Task: give the experimental result for TlFeS2 (raguinite).
Answer: density 6.4 g/cm³

Q: What density has been measured for MgAlBO4 (Pnma, sinhalite)?
A: 3.5 g/cm³.

Q: What density has been measured for Tc (293 K)?
A: 11 g/cm³.

Q: What density has been measured for Pb6Sb14S27 (zinkenite)?
A: 5.3 g/cm³.

Q: What density has been measured for Lu3Al5O12 (Ia-3d, garnet, Pr-doped)?
A: 6.6 g/cm³.

Q: What density has been measured for FeSO4?
A: 3.6 g/cm³.

Task: give the experimental result for LiYMo3O8 (P3m1, powder).
Answer: density 5.7 g/cm³

Task: give the experimental result for Te (amorphous, 293 K).
Answer: density 6 g/cm³

Task: give the experimental result for La3Fe0.5SnS7 (hexagonal, calculated from lattice parameters).
Answer: density 4.8 g/cm³

Q: What density has been measured for ZrCl3?
A: 3 g/cm³.

Task: give the experimental result for PrSi2 (pycnometric).
Answer: density 5.5 g/cm³

Q: What density has been measured for PbTiO3?
A: 7.9 g/cm³.